Experimental results

By experiment, one obtains for PrH2 (fcc) a density of 5.65 g/cm³.

Measurements on Al2Si2O5(OH)4 (kaolinite, from specific gravity) yield a density of 2.63 g/cm³.

By experiment, one obtains for LiAlSi2O6 (spodumene, printed as specific gravity) a density of 3.18 g/cm³.

Measurements on Ca2Mn(AsO4)2(H2O)2 (parabrandtite) yield a density of 3.6 g/cm³.

By experiment, one obtains for WB2 a density of 13 g/cm³.

By experiment, one obtains for AlPO4(H2O)2 (P21/c, metavariscite) a density of 2.54 g/cm³.

Measurements on SiO2 (fibrous silica (orthorhombic)) yield a density of 1.97 g/cm³.

By experiment, one obtains for Na2O2 a density of 2.6 g/cm³.

By experiment, one obtains for ZrF4 a density of 4.5 g/cm³.

Measurements on NaNbO3 (perovskite type) yield a density of 4.556 g/cm³.

By experiment, one obtains for NO (solid, calculated from X-ray cell, 98 K) a density of 1.46 g/cm³.

By experiment, one obtains for Na2Mg3Fe2Si8O22(OH)2 (C2/m, magnesioriebeckite, calculated from X-ray cell) a density of 3.075 g/cm³.